Experimental results

Experiments find that Si (at 1064 nm, mainly polished surfaces, 298 K) has a reflectance of 30 %.
Experiment gives Pt (red light, exact wavelength not stated; polished surface) a reflectance of 66 %.
Experiment gives Cu2S (at 420 nm, chalcocite) a reflectance of 37 %.
Experiments find that PtSn (P63/mmc, at 400 nm, niggliite, R1, lower of two polarisations, natural mineral) has a reflectance of 52 %.